Q: What quadrupole splitting has been measured for CsSnF3 (for Sn, 80 K)?
A: 2 mm/s.

Q: What quadrupole splitting has been measured for Fe(OH)2 (minor component with metallic iron, on carbon electrode in 4 M KOH at -1.2 V, for Fe)?
A: 2.9 mm/s.

Task: give the experimental result for TeCl4 (for Te, 77 K).
Answer: quadrupole splitting 4 mm/s

Task: give the experimental result for KFeF4 (for Fe, 296 K).
Answer: quadrupole splitting 1.444 mm/s

Q: What quadrupole splitting has been measured for PrFe4B4 (R1+eFe4B4 tetragonal (eta phase), approximate formula, slight rare-earth excess, for Fe, 300 K)?
A: 0.584 mm/s.

Q: What quadrupole splitting has been measured for FeNb0.8W0.2O4 (Fe2+ doublet, for Fe, 77 K)?
A: 2.65 mm/s.

Q: What quadrupole splitting has been measured for RbFeBr3 (P63cm, for Fe, 1.54 K)?
A: 1.74 mm/s.

Task: give the experimental result for BiFeO3 (powder, for Fe, 298 K).
Answer: quadrupole splitting 0.594 mm/s

Task: give the experimental result for ZnCr0.8Fe1.2O4 (Fd-3m, spinel, for Fe, 298 K).
Answer: quadrupole splitting 0.38 mm/s

Q: What quadrupole splitting has been measured for Li0.5Mg0.2Cr1.25Fe1.117O4 (ceramic, spinel, octahedral B site, magnetic sextet, for Fe, 77 K)?
A: 0.03 mm/s.

Task: give the experimental result for AuSe (powder, β, Au(I) site, alternative nested doublet fit, minor α-AuSe and Au impurity, for Au).
Answer: quadrupole splitting 5.89 mm/s

Q: What quadrupole splitting has been measured for FeOOH (δ, for Fe, 300 K)?
A: 0.6 mm/s.

Task: give the experimental result for K2OsCl5N (189Os 69.6 keV transition, given as e2qQ/4 of the 3/2 ground state, for Os).
Answer: quadrupole splitting 3.19 mm/s

Q: What quadrupole splitting has been measured for Sn (beta, for Sn, 295 K)?
A: 0.22 mm/s.

Q: What quadrupole splitting has been measured for LiFeCo3TeO8 (orthorhombic spinel-derived, tetrahedral A site, for Fe, 298 K)?
A: 1.036 mm/s.

Q: What quadrupole splitting has been measured for Na5Fe(CN)5SO3(H2O)9 (for Fe, 298 K)?
A: 0.76 mm/s.

Q: What quadrupole splitting has been measured for (Y0.85Ca0.15)(SrBa)Cu2.49Fe0.01(BO3)0.50O5.50 (P4/mmm, polycrystal, species I, Fe with B near neighbour, for Fe, 298 K)?
A: 1.54 mm/s.

Q: What quadrupole splitting has been measured for Mn0.9Fe0.1Te2 (Pa-3, powder, pyrite, for Fe, 197 K)?
A: 1.31 mm/s.

Q: What quadrupole splitting has been measured for ZnFe2O4 (Fd-3m, ceramic, franklinite (spinel), precipitates in sintered ZnO, 3% Fe, for Fe, 298 K)?
A: 0.48 mm/s.

Q: What quadrupole splitting has been measured for Ho2BaZnO5 (powder, dilute Fe dopant at Zn site, for Fe)?
A: 0.83 mm/s.

Task: give the experimental result for FeO(OH) (Cmcm, lepidocrocite, magnetically ordered state, for Fe, 4.2 K).
Answer: quadrupole splitting 0.02 mm/s

Task: give the experimental result for Al2O3 (corundum, Fe3+ dopant in Al2O3, for Fe).
Answer: quadrupole splitting 0.48 mm/s

Q: What quadrupole splitting has been measured for SrFe12O19 (P63/mmc, powder, magnetoplumbite, 2b site, for Fe, 298 K)?
A: 2.21 mm/s.

Q: What quadrupole splitting has been measured for Ca2Mg4.7Fe0.3Si8O22(OH)2 (amphibole, octahedral Fe2+, area fraction 0.59, for Fe, 77 K)?
A: 3.17 mm/s.